composition, source, unit cell
"CaFe12O19 (P63/mmc, magnetoplumbite, stabilized with some La2O3, along c, 298 K)", experimental, c = 22.91 Å
"KAlSi2O6(H2O)1.5 (powder, merlinoite, hydrothermal product, 96.2% purity)", experimental, "a = 9.874 Å, b = 14.274 Å, c = 14.16 Å"